Measured properties

In the laboratory, Cs (film, bcc, layer deposited on W(111)) shows a work function of 1.9 eV. In the laboratory, W ((116) face, Richardson work function, from slope of Richardson plot) shows a work function of 4.3 eV. According to lab measurements, V has a work function of 4.28 eV. According to lab measurements, TaC has a work function of 3.8 eV. According to lab measurements, TaSi2 (1400 K) has a work function of 3.9 eV. According to lab measurements, Mo (average value) has a work function of 4.24 eV. In the laboratory, PrB6 shows a work function of 3.46 eV. In the laboratory, Ti (mean of literature values) shows a work function of 4.14 eV. In the laboratory, Al (one particular crystal face) shows a work function of 4.41 eV. In the laboratory, ZnTe shows a work function of 5.43 eV. According to lab measurements, CdTe (F-43m, zincblende) has a work function of 4.86 eV. According to lab measurements, AgI (P63mc, β, wurtzite) has a work function of 4 eV. According to lab measurements, C has a work function of 4.14 eV. In the laboratory, Co shows a work function of 4.79 eV. According to lab measurements, As (polycrystal, not well substantiated) has a work function of 3.75 eV. According to lab measurements, Cu (Fm-3m, (110) face, fcc) has a work function of 4.48 eV. In the laboratory, Ba shows a work function of 2.28 eV. In the laboratory, Pt (fcc) shows a work function of 5.23 eV. According to lab measurements, Mo ((112) face) has a work function of 4.55 eV. In the laboratory, Re (P63/mmc, hcp) shows a work function of 4.72 eV. According to lab measurements, Ir has a work function of 5.6 eV. According to lab measurements, Ba (approximate bulk value) has a work function of 2.7 eV. According to lab measurements, Ni ((111) face) has a work function of 5.24 eV. According to lab measurements, Zr (Richardson constant, A0 = 330 A/cm2K2) has a work function of 4.13 eV. According to lab measurements, Cd (polycrystal or average over low-index faces) has a work function of 4.22 eV. According to lab measurements, Bi has a work function of 4.5 eV. In the laboratory, LaB6 (thermionic) shows a work function of 2.7 eV. In the laboratory, W ((100) face, clean substrate before CO adsorption) shows a work function of 4.9 eV. According to lab measurements, Th (W0 in W = W0 + alpha T, extrapolated to 0 K) has a work function of 3.4 eV. In the laboratory, Sb (polycrystal, preferred literature value) shows a work function of 4.55 eV. According to lab measurements, HfC (film, substoichiometric HfC1-x deposited on W and Ta, 1403 to 2133 K) has a work function of 3.9 eV. In the laboratory, Al (polycrystal) shows a work function of 4.08 eV.